Values from experiment

[experimental] Cs2AgSbBr6 (film, double perovskite, evaluated as indirect gap; gap type not established, UV-visible spectroscopy): optical gap = 1.89 eV
[experimental] SnO2 (P42/mnm, rutile, direct): optical gap = 3.6 eV
[experimental] As3Se2 (amorphous, film, unimplanted, optical absorption): optical gap = 1.85 eV
[experimental] SnO2: optical gap = 3.5 eV
[experimental] Bi2O3 (P21/c, powder, α, microtubes, from absorption edge wavelength, UV-vis diffuse reflectance): optical gap = 2.75 eV
[experimental] Nd0.85K0.15MnO3 (Pnma, film, direct allowed Tauc fit, sputtered film on Si, optical transmission, 298 K): optical gap = 1.65 eV
[experimental] CdO (film, 4.4e+20 carriers per cm³, cubic, as-grown, n-type, approximate, optical transmission, 298 K): optical gap = 2.6 eV
[experimental] CdTe (F-43m, zincblende, fundamental absorption edge, 298 K): optical gap = 1.48 eV
[experimental] Se (amorphous, photon energy where absorption coefficient is 100 cm-1, optical absorption, 300 K): optical gap = 1.77 eV
[experimental] Ga2O3 (C2/m, (010) face, β, UV transmission): optical gap = 4.55 eV
[experimental] Y2O3 (film, cubic, optical absorption): optical gap = 5.75 eV
[experimental] BiOCl (powder, hierarchical microspheres assembled from nanoplates): optical gap = 3.22 eV
[experimental] CdS (film, direct, sputtered 190 W, 80 min, 330 C, optical transmission and reflection, 300 K): optical gap = 2.43 eV
[experimental] ZnS (film, cubic, chemical bath deposited at pH 11.50): optical gap = 3.67 eV
[experimental] InSb (crystalline phase, absorption edge, optical absorption): optical gap = 0.2 eV
[experimental] CdS (film, polycrystalline, chemical bath deposited, as-deposited, UV-visible transmission): optical gap = 2.44 eV
[experimental] KCl (intrinsic absorption edge, approximate, 298 K): optical gap = 7.51 eV
[experimental] K0.44Bi0.44Ba0.12TiO3 (ceramic, direct-gap Tauc plot, UV-visible Tauc plot): optical gap = 3.09 eV
[experimental] AlN (film, approximate, defective film laser-deposited at 400 C in 0.1 Pa N2, lowered by defect tail absorption, ellipsometry): optical gap = 4.1 eV
[experimental] CdS (film, mixed cubic-hexagonal polytype, chemical bath deposition, heated in 1 torr O2, optical transmission/reflectance): optical gap = 2.37 eV
[experimental] TiO2 (I41/amd, film, anatase, undoped, sputtered, annealed at 600 °C): optical gap = 3.15 eV
[experimental] CdS0.27Te0.73 (film, direct, co-sputtered, optical absorption): optical gap = 1.3 eV
[experimental] CdCr2Se4 (Fd-3m, spinel, absorption edge): optical gap = 1.32 eV
[experimental] MgO: optical gap = 7.7 eV